Reported measurements

Q: What unit cell has been measured for KMg3AlSi3O10F2 (fluorophlogopite, 973 K)?
A: a = 5.34 Å, b = 9.24 Å, c = 10.25 Å.

Q: What unit cell has been measured for CuAlTe2 (I-42d, chalcopyrite)?
A: a = 5.93 Å.

Task: give the experimental result for CuSeO3 (orthorhombic).
Answer: unit cell a = 5.96 Å, b = 7.01 Å, c = 12.23 Å

Q: What unit cell has been measured for LiTl (Pm-3m, CsCl type)?
A: a = 3.44 Å.

Q: What unit cell has been measured for Ta2O5 (hexagonal δ, PDF 19-1299 cell)?
A: a = 3.62 Å, c = 3.88 Å.

Q: What unit cell has been measured for Ag2BaGeSe4 (orthorhombic)?
A: c = 8.32 Å.

Task: give the experimental result for WB4 (hexagonal).
Answer: unit cell a = 5.2 Å, c = 6.33 Å

Task: give the experimental result for Pd45Sn16Te39 (monoclinic).
Answer: unit cell a = 8.66 Å, b = 9.72 Å, c = 7.69 Å

Q: What unit cell has been measured for PdHg (P4/mmm, AuCu type)?
A: a = 3.03 Å, c = 3.7 Å.

Task: give the experimental result for Na4SnS4 (P-421c, tetragonal).
Answer: unit cell a = 7.84 Å, c = 6.95 Å

Task: give the experimental result for Cs2Co2(MoO4)3 (langbeinite type, orthorhombic).
Answer: unit cell a = 10.83 Å, b = 10.83 Å, c = 10.83 Å

Q: What unit cell has been measured for BaSO4 (barite, Pbnm setting)?
A: a = 7.15 Å, b = 8.88 Å, c = 5.45 Å.